Experimental results

composition, source, defect level above the valence band [eV]
"GaAs (deep acceptor, Cr3+/Cr2+, isolated Cr on Ga site, for Cr)", experimental, 0.8
"GaAs (acceptor, neutral to singly ionized (0/-), substitutional Ga site, for Ni)", experimental, 0.2
"Ge (double acceptor, second ionization, for Zn)", experimental, 0.09
"SiO2 (amorphous, film, hole trap, 0/+ transition, thermal activation energy including lattice relaxation, for O vacancy)", experimental, 1.4
"GaAs (double donor, D0/D+ level, p-type, optical onset, for As antisite)", experimental, 0.74
"Si (acceptor, defect configuration uncertain, for Cu)", experimental, 0.53
Si (for interstitial Cr-substitutional B pair), experimental, 0.28
"Si (electron-irradiated p-type float-zone, for Bi-Cs pair)", experimental, 0.28
"SiC (F-43m, 3C, acceptor, for B, 300 K)", experimental, 0.73
"Ge (acceptor, for Co)", experimental, 0.2
"Si (lower of two Zn levels, for Zn)", experimental, 0.31
"Si (donor, +/0 transition, for divacancy)", experimental, 0.17
"Si (double donor (+/2+), interstitial, for V)", experimental, 0.3
"Ge (substitutional Cu, acceptor, 0/- transition, for Cu, 22 K)", experimental, 0.037
"Si (donor, configuration 1, metastable at room temperature, for Fe-In pair)", experimental, 0.27
"Si (interstitial Mn, double donor, +/++ transition, for Mn)", experimental, 0.24
"Si (0/+ transition, for divacancy)", experimental, 0.21
"Si (acceptor, optical ionization energy, for In)", experimental, 0.16
"SiC (4H, acceptor, for Al)", experimental, 0.2
"Si (single donor, (0/+), for divacancy)", experimental, 0.2
"GaAs (acceptor, neutral to singly ionized, substitutional metal site, for Fe)", experimental, 0.52
"Ge (acceptor, first level, for Co)", experimental, 0.25
"GaAs (acceptor, for Sc)", experimental, 0.87
"GaP (Ni-related level, thermal activation energy for hole emission, corrected by 0.03 eV for cross-section temperature dependence, for Ni)", experimental, 0.95